[measured] UCu5 (F-43m, polycrystal, UNi5 type, as-cast, fit with constant term, for U): effective paramagnetic moment = 2.3 μB
[measured] RbMnCl3 (P63/mmc, hexagonal, hexagonal BaTiO3 type, approximate, from data above 250 K, for Mn): effective paramagnetic moment = 5.3 μB
[measured] DyNi2B2C (for Dy, along c, 2 to 300 K): effective paramagnetic moment = 10 μB
[measured] DyCu2Ge2 (for Dy): effective paramagnetic moment = 11 μB